Measured properties

MgAl2O4 (cubic) | experimental | unit cell a = 8.11 Å
CuAlTe2 (I-42d, chalcopyrite, 300 K) | experimental | unit cell a = 5.96 Å
SmSO4 (orthorhombic) | experimental | unit cell a = 8.45 Å, b = 5.38 Å, c = 6.91 Å
Li22Ge5 (cubic, Li22Pb5 type) | experimental | unit cell a = 18.86 Å
Hg4SiS6 (monoclinic) | experimental | unit cell a = 12.29 Å, b = 7.096 Å, c = 12.3 Å
VO (face-centred cubic) | experimental | unit cell a = 4.08 Å
AgSbS2 (miargyrite) | experimental | unit cell a = 13.2 Å, b = 4.4 Å, c = 12.86 Å
Th3Ge2 (tetragonal) | experimental | unit cell a = 7.971 Å, c = 4.17 Å
Bi10Ti5Nb2O30 (film, 2-1 natural superlattice of Bi3TiNbO9 and Bi4Ti3O12, epitaxial on SrTiO3 (001)) | experimental | unit cell c = 83.3 Å
Ta2C (hcp) | experimental | unit cell a = 3.111 Å, c = 4.951 Å
LuFeZn3O6 (R-3m, (1,3)-type) | experimental | unit cell a = 3.358 Å, c = 40.99 Å
Co3Sn2S2 (rhombohedral) | experimental | unit cell a = 5.367 Å
ZrP2O7 (K6_1 type) | experimental | unit cell a = 8.22 Å
LiAlSiO4 (β) | experimental | unit cell a = 5.27 Å, c = 11.25 Å
GdRu4B4 (I41/acd, LuRu4B4 type) | experimental | unit cell a = 7.47 Å, c = 15.009 Å
Tl3P3O9 (P21/a setting) | experimental | unit cell a = 12.035 Å, b = 18.74 Å, c = 8.94 Å
WS2 (rhombohedral) | experimental | unit cell a = 3.162 Å, c = 18.5 Å
LaH3 (cubic, extrapolated from high temperature data, 298 K) | experimental | unit cell a = 5.604 Å
RhGe1.5S1.5 (skutterudite, pseudocubic cell) | experimental | unit cell a = 8.275 Å
Cs2MnCl4 (α, tetragonal) | experimental | unit cell a = 5.137 Å, c = 16.93 Å
Ta3B2 (P4/mbm, U3Si2 type) | experimental | unit cell a = 6.176 Å, c = 3.284 Å
PdPtF6 (R-3, LiSbF6 type) | experimental | unit cell a = 5.04 Å, c = 14.18 Å
CoRbPO4 (high-temperature form, tridymite-like) | experimental | unit cell a = 9.006 Å, b = 5.419 Å, c = 8.843 Å
LaScO3 (film, orthorhombic, twinned epitaxial film on SrTiO3(100), a and b not distinguished) | experimental | unit cell a = 5.84 Å, b = 5.84 Å
AuCd (β') | experimental | unit cell a = 4.76 Å, b = 3.15 Å, c = 4.86 Å
CuCr2O4 (I-42d) | experimental | unit cell c = 7.788 Å
MgHg (Pm-3m, CsCl type) | experimental | unit cell a = 3.45 Å
MgMnGeO4 (Fd-3m, spinel, quenched from 35 kbar and 1200 C) | experimental | unit cell a = 8.399 Å
Zr (hexagonal, 298 K) | experimental | unit cell a = 3.231 Å, c = 5.148 Å
Cu5FeS4 (bornite (cubic, metastable)) | experimental | unit cell a = 10.94 Å
Fe3O4 (Fd-3m, spinel, 298 K) | experimental | unit cell a = 8.39 Å
SmS (film, metallic mixed-valence state, film) | experimental | unit cell a = 5.72 Å